Reported measurements

compound & method & refractive index \\
\hline
BeCl2 (293 K) & experiment & 1.719 \\
CaWO4 (I41/a, at 589 nm, scheelite, in the basal plane) & experiment & 1.92 \\
Mg3B2O6 (at 589 nm, middle principal value, 298 K) & experiment & 1.6537 \\
Ca3Al2(SiO4)3 (at 589 nm, grossular, natural mineral) & experiment & 1.7438 \\
SrSO4 (at 589 nm, celestite) & experiment & 1.62 \\
SrSO4 (at 589 nm, celestine, greatest principal value, 293 K) & experiment & 1.6309 \\
Ta2O5 (amorphous, film, 15 nm thermally grown film on Si) & experiment & 2.05 \\
GeO2 (tetragonal, greatest principal value) & experiment & 2.047 \\